Values from experiment

## HgCl(SCN) (orthorhombic)
Experimental results
unit cell: a = 10.16 Å, b = 4.23 Å, c = 10.4 Å

## CuMoO4 (powder, γ, metastable, recovered to ambient pressure after compression, 298 K)
Experimental results
unit cell: a = 9.66 Å, b = 6.28 Å, c = 7.93 Å